BN (cubic) by measurement -> Vickers hardness 62 GPa
SiC (ceramic, 3.1 wt% Al2O3 additive, hot pressed 2000 C, mixed polytypes) by measurement -> Vickers hardness 22 GPa
SiC (ceramic, α, pressureless sintered, 298 K) by measurement -> Vickers hardness 27.5 GPa
TiN (ceramic, 99.3% dense, grain size 150-200 nm) by measurement -> Vickers hardness 23 GPa
Na3.125Zr1.75Sc0.125Ge0.125Si2PO12 (NASICON) by measurement -> Vickers hardness 5 GPa
Al2O3 (ceramic, 99.997% pure, fine grain (≤5 µm)) by measurement -> Vickers hardness 17.2 GPa
AlN (polycrystal) by measurement -> Vickers hardness 9.2 GPa
BN (hexagonal, approximate, load 0.25-1.5 N) by measurement -> Vickers hardness 2 GPa